Reported measurements

[experimental] Mo6Se7Cl (Chevrel phase): superconducting temperature = 7 K